Laboratory data

According to lab measurements, AlN (P63mc, wurtzite, for T < 300 K) has a Debye temperature of 962 K.